According to lab measurements, Fe0.942Si0.058 (saturation induction, grain-oriented) has a saturation magnetisation of 2.01 T.